Reported measurements

## SiC (P63mc, 6H, donor, optical ionisation energy, one of three inequivalent sites, for N)
Experimental results
defect level below the conduction band: 0.081 eV

## Si (acceptor, 0/-, interstitial, for Mn)
Experimental results
defect level below the conduction band: 0.12 eV

## Si (acceptor, -/0 transition, for vacancy-As pair (E centre))
Experimental results
defect level below the conduction band: 0.42 eV

## GaP (isoelectronic electron trap, for Zn-O pair)
Experimental results
defect level below the conduction band: 0.3 eV